Pd (dilute 57Fe impurity, about 50 ppm Fe, saturation value in applied field, for Fe) | lab-measured | hyperfine field 295 kOe
Mn2CoSn (Pm-3m, B2 (disordered), component of broad field distribution, disordered alloy, for Sn, 50 K) | lab-measured | hyperfine field 260 kOe
Th2Fe17 (weighted average over sites, for Fe, 85 K) | lab-measured | hyperfine field 256 kOe
FeOOH (β, for Fe, 80 K) | lab-measured | hyperfine field 476 kOe
SnCo2O4 (Fd-3m, polycrystal, inverse spinel, octahedral Sn site, from unresolved lines, for Sn, 4.2 K) | lab-measured | hyperfine field 80 kOe
Eu3Fe5O12 (Ia-3d, garnet, second of two magnetically inequivalent Eu sites, extrapolated to 0 K, for Eu) | lab-measured | hyperfine field 570 kOe
FeGe (hexagonal, saturation value, for Fe) | lab-measured | hyperfine field 155 kOe
Fe (at interstitial positive muon site, field negative, dipolar field assumed zero, for muon) | lab-measured | hyperfine field 10.7 kOe
Fe3O4 (powder, inverse spinel, A (tetrahedral) site, for Fe, 298 K) | lab-measured | hyperfine field 498 kOe
Y2Fe17 (transferred field at Y site, printed as negative, for Y) | lab-measured | hyperfine field 204 kOe
Fe0.7Si0.3 (amorphous, for Fe) | lab-measured | hyperfine field 200 kOe
EuFeO3 (orthorhombic perovskite, for Fe, 85 K) | lab-measured | hyperfine field 555 kOe